Measured properties

## Fe2(SO4)3 (S 2p, referenced to C 1s = 285.0 eV, for S)
Measured results
core-level binding energy: 169.3 eV

## ZrVCr (2p, relative to Fermi level, for Cr)
Measured results
core-level binding energy: 573.7 eV

## Te (4p, for Te)
Measured results
core-level binding energy: 110 eV

## Po (3d3/2, for Po)
Measured results
core-level binding energy: 2798 eV

## Tb (3p3/2, for Tb)
Measured results
core-level binding energy: 1611 eV

## Ge (3p3/2, relative to valence band top, for Ge)
Measured results
core-level binding energy: 120.8 eV

## Gd (5p3/2, for Gd)
Measured results
core-level binding energy: 21 eV

## W (4s, for W)
Measured results
core-level binding energy: 594.3 eV

## Fe2O3 (α, 2p1/2, for Fe)
Measured results
core-level binding energy: 724.4 eV

## LiF (Li 1s, for Li)
Measured results
core-level binding energy: 56.5 eV

## TiB2 (film, hexagonal, 2p1/2, Ti-B bond, film containing 4.26 at.% Ni, C 1s at 284.8 eV, for Ti, 298 K)
Measured results
core-level binding energy: 460.67 eV

## C3N4 (powder, graphitic, C 1s, sp2 C in N-C=N ring, adventitious C at 284.6 eV, for C, 298 K)
Measured results
core-level binding energy: 288 eV

## DySb (Fm-3m, NaCl type, 4f, 5I final state, vs Fermi level, for Dy)
Measured results
core-level binding energy: 10.3 eV

## CdPdF4 (1s, for F)
Measured results
core-level binding energy: 685.5 eV

## SiO2 (amorphous, film, 1s, for O)
Measured results
core-level binding energy: 533 eV

## Nb (3d5/2, for Nb)
Measured results
core-level binding energy: 202.2 eV

## Dy2O3 (3d5/2, for Dy)
Measured results
core-level binding energy: 1298.6 eV

## S3N2O2 (film, 2p, S(2) site bonded to O, for S)
Measured results
core-level binding energy: 164.3 eV

## Zr (3p3/2, for Zr)
Measured results
core-level binding energy: 329.8 eV

## Al2O3 (R-3c, sapphire, 2p3/2, for Al)
Measured results
core-level binding energy: 74.7 eV

## HfO2 (5p3/2, for Hf)
Measured results
core-level binding energy: 32 eV

## Bi (5s1/2, for Bi)
Measured results
core-level binding energy: 160 eV

## LiI (3s, for I)
Measured results
core-level binding energy: 1070.9 eV

## Ta2O5 (film, 1s, ALD film, C 1s at 285 eV, for O)
Measured results
core-level binding energy: 530.6 eV

## InAs (As 3d, approximate, for As)
Measured results
core-level binding energy: 41 eV

## Cr2O3 (film, 1s; oxide in chromium carbide film after sputtering, for O)
Measured results
core-level binding energy: 530.6 eV

## Ho (5s, for Ho)
Measured results
core-level binding energy: 49.3 eV

## AlN (Al 2p, for Al)
Measured results
core-level binding energy: 74 eV

## Pb (4f7/2, for Pb)
Measured results
core-level binding energy: 137 eV

## Cu2ZnSnS4 (3d5/2, for Sn)
Measured results
core-level binding energy: 486.9 eV

## Tb (3d5/2, for Tb)
Measured results
core-level binding energy: 1242 eV

## Cd (3s, for Cd)
Measured results
core-level binding energy: 771.7 eV